Reported measurements

[measured] Na0.75Ca0.25Al1.25Si2.75O8 (at 589 nm, plagioclase (oligoclase), natural, An25, greatest principal value): refractive index = 1.5
[measured] MgO (approximate): refractive index = 1.7
[measured] MgF2 (at 213.86 nm, along c, 292.65 K): refractive index = 1.4
[measured] FeSO4(H2O)5 (siderotil, triclinic, single value for a biaxial crystal): refractive index = 1.5
[measured] (NH2OH)2H2GeF6(H2O)2 (at 589 nm, greatest principal value): refractive index = 1.4
[measured] Fe4As2O11 (at 589 nm, angelellite, least principal value): refractive index = 2.1
[measured] AlN (at terahertz frequencies, not optical): refractive index = 2.9
[measured] SrVSi2O7 (Cmcm, at 589 nm, haradaite, natural mineral, some Ba and Ca for Sr, greatest principal value): refractive index = 1.7
[measured] Na4Zr2(SiO4)3 (at 589 nm, hexagonal, along c): refractive index = 1.7
[measured] (NH4)H2PO4 (at 546 nm, zero field): refractive index = 1.5
[measured] Ca2FeAl2Si3O12(OH) (P21/m, at 589 nm, epidote, natural, about 0.93 Fe3+ per formula, greatest principal value): refractive index = 1.8
[measured] SiO2 (amorphous, at 546 nm, vitreous silica): refractive index = 1.5
[measured] CaAl2Si2O8 (P-1, at 589 nm, anorthite, least principal value): refractive index = 1.6
[measured] Mg3B2(PO4)2(OH)6(H2O)6 (at 589 nm, lueneburgite): refractive index = 1.5
[measured] CaSO4 (at 589 nm, anhydrite, single value): refractive index = 1.6
[measured] Cu2O (cuprite, approximate): refractive index = 2.9